composition	work function (measured) [eV]
Re (clean surface)	5.1
Ba (average of reported values)	2.51
U	3.45
HfC (cubic face-centered, effective work function, 1800 K)	3.95
TaC (cubic face-centered, effective work function, 1800 K)	3.82
Zr (hexagonal)	3.93
Ta (Richardson plot value)	4.2
W (film, condensed at 90 K, annealed at 403 K, 293 K)	4.55
Pb (film, film on glass, 300 K)	3.83
Ni ((111) face, fcc)	5.22
Ag (polycrystal)	4
ThB6	3.2
Ta (T^2 emission formula with A taken as 60.2)	4.11
SrB6 (cubic hexaboride, Richardson work function, hot cathode surface)	2.67
Pt (average over surfaces)	5.36
CrB2 (Richardson work function, 1700 to 1900 K)	3.36
Al	4.21
ThO2 (Richardson constant A = 0.016 A/cm2/K2)	2.94
Y2O3 (effective Richardson value)	2.4
GaAs (film, (001) face, 4x6 reconstruction)	4.95
W (Richardson work function)	4.54
TiO2 (effective work function, 2000 K)	3.7
Si ((111) face, cleaved surface, high-resistivity p-type)	4.85
LaB6 ((100) face, Richardson work function, 1300 to 1950 K)	2.91